| compound | activation energy of diffusion [kJ/mol], experimental |
|---|---|
| Ce (δ, for Ag, 996 to 1049 K) | 92.9 |
| Mg2SiO4 (forsterite, for Fe, along a, 1398 to 1473 K) | 283 |
| Fe0.85Mn0.15 (chemical interdiffusion coefficient, for Mn, 1123 to 1573 K) | 269.6 |
| Ni (dilute, for Ti) | 257 |